Experiments find that LiY9(SiO4)6O2 (P63/m, apatite, 100 K) has a unit cell of a = 9.31 Å, c = 6.71 Å.

Experiments find that Ba3Cu0.8Zn0.8Mn0.4Fe24O41 (P63/mmc, ceramic, Z-type hexaferrite, 298 K) has a unit cell of a = 5.9 Å, c = 52.37 Å.

Experiments find that FeTiO3 (R-3, ilmenite, 298 K) has a unit cell of a = 5.09 Å, c = 14.18 Å.

Experiment gives Ta2O (orthorhombic) a unit cell of a = 5.29 Å, c = 3.05 Å.

Experiment gives Sm (R-3m, 9R, hexagonal axes) a unit cell of a = 3.62 Å, c = 26.25 Å.

Experiments find that V2Zr (Fd-3m, C15) has a unit cell of a = 7.44 Å.

Experiments find that Ni12P5 (I4/m, LT, Ni12P5 type, annealed at 850 C) has a unit cell of c = 5.07 Å.

Experiment gives MnBi (NiAs type) a unit cell of a = 4.31 Å, c = 6.13 Å.

Experiments find that LiZn3 (γ) has a unit cell of a = 4.37 Å, c = 2.52 Å.

Experiment gives Al6(AsO4)3(OH)9(H2O)13 (penberthycroftite, monoclinic, 100 K) a unit cell of a = 7.75 Å, b = 24.68 Å, c = 15.68 Å.

Experiments find that V2O4 (monoclinic) has a unit cell of a = 5.75 Å, b = 4.54 Å, c = 5.38 Å.

Experiments find that MnTa2O6 (columbite) has a unit cell of c = 5.08 Å.